Reported measurements

formula	density (lab-measured) [g/cm³]
MnSb	6.9
Co0.5Fe0.5As2 (safflorite, orthorhombic, 299 K)	7.459
Ca2Fe(OH)6(CO3)0.5(H2O)3.1 (R-3c, monocarboferrite)	2.22
Cu5FeS4 (bornite)	5.07
Mg0.98Fe0.98Mn0.02Ca0.02SiO4 (Pnma, olivine)	3.827
Na7H4Mn(IO6)3(H2O)17 (Pbcn)	2.481
In1.9As0.1Se3 (hexagonal, calculated from lattice parameters)	5.95
Lu (hcp, 293 K)	9.85